Q: What cohesive energy has been measured for Mg (enthalpy of atomization)?
A: 35 kcal/mol.

Task: give the experimental result for Dy (heat of vaporization at 298 K, 298 K).
Answer: cohesive energy 70 kcal/mol